Mn0.05Hg0.95Te (band overlap of semimetal, from two-carrier Kane-band analysis, 77 K) | lab-measured | gap (negative if inverted) -134 meV